Measured properties

composition & method & zone-centre LO phonon [cm⁻¹] \\
\hline
GaP & experiment & 405.4 \\
GaN & experiment & 730 \\
In0.53Ga0.47As (F-43m, zincblende, GaAs-type mode, 298 K) & experiment & 272 \\
CdSe (P63mc, wurtzite, A1, 298 K) & experiment & 210 \\